Measured properties

Researchers measured BeAl2O4 (Cr-doped (alexandrite)) and found that its melting point is 1870 °C.
When In (ITS-90 scale) is measured, the melting point is 156.6 °C.
Researchers measured SrSiO3 (hexagonal Sr3Si3O9) and found that its melting point is 1580 °C.
When Cu2CdSnS4 (tetragonal, incongruent (peritectic)) is measured, the melting point is 926 °C.
Researchers measured ZrC (Fm-3m, sodium chloride structure) and found that its melting point is 3500 °C.
When LiF (Fm-3m, NaCl type) is measured, the melting point is 840 °C.
When Al23O27N5 (ceramic, γ-AlON) is measured, the melting point is 2140 °C.
Researchers measured Mg12Pr and found that its melting point is 580 °C.
Researchers measured U0.958Zr0.042Al2 (Fd-3m, MgCu2 type (C15), solidus) and found that its melting point is 1610 °C.
Researchers measured BaHg6 (incongruent) and found that its melting point is 410 °C.
When MoSi2 (hexagonal) is measured, the melting point is 2030 °C.
When NaCN is measured, the melting point is 563 °C.
Researchers measured LaCl3 and found that its melting point is 850 °C.
When CdAs2 (tetragonal) is measured, the melting point is 621 °C.
Researchers measured NaMnF3 and found that its melting point is 762 °C.
When TbBr3 is measured, the melting point is 828 °C.
When BiCl3 is measured, the melting point is 234 °C.
Researchers measured PbTe (congruent, liquidus maximum at 50.002 at.% Te) and found that its melting point is 923.9 °C.
Researchers measured UO2 (Fm-3m, fluorite) and found that its melting point is 2875 °C.
Researchers measured BaSnO3 (Pm-3m, cubic perovskite) and found that its melting point is 1855 °C.
Researchers measured GaAs (zincblende) and found that its melting point is 1238 °C.
Researchers measured Na2Th(WO4)3 and found that its melting point is 1014 °C.
When Li8(BO2)2(SO4)3 is measured, the melting point is 742 °C.
Researchers measured PSF2Br and found that its melting point is -136.9 °C.